What is the band gap of BiYWO6? It is 2.71 eV. The valence and conduction bands of Bi2GaNbO7 are separated by approximately 2.75 eV.